Measurements on GaSb (F-43m, zincblende) yield a hardness of 450 kgf/mm². Measurements on C (Fd-3m, diamond) yield a hardness of 10000 kgf/mm². By experiment, one obtains for HgTe (F-43m, zincblende) a hardness of 25 kgf/mm². Measurements on GaP (F-43m, zincblende) yield a hardness of 940 kgf/mm².